{"formula": "GaSe", "source": "measured", "electron mobility [cm²/(V s)]": 40}
{"formula": "Mg0.01Zn0.99O (film, 2.4e+19 carriers per cm³, wurtzite, n-type, MOCVD film on sapphire)", "source": "measured", "electron mobility [cm²/(V s)]": 9.33}